Laboratory data

Al2O3 (R-3c, α, 300 K) by measurement -> elastic constant C13 112 GPa
Sn (white, 198 K) by measurement -> elastic constant C13 39 GPa
GaN (P63mc, wurtzite, 298 K) by measurement -> elastic constant C13 110 GPa
NbO2 (low-temperature phase (distorted rutile), at low temperature) by measurement -> elastic constant C13 171 GPa
KAlSi3O8 (orthoclase, natural mineral, first of two data sets) by measurement -> elastic constant C13 28 GPa
Ag2SO4(NH3)4 (P-421c, 293 K) by measurement -> elastic constant C13 18 GPa
YBa2Cu3O7 (oxygen content 7-x) by measurement -> elastic constant C13 71 GPa
Tb (P63/mmc, α, hcp, adiabatic, 300 K) by measurement -> elastic constant C13 23 GPa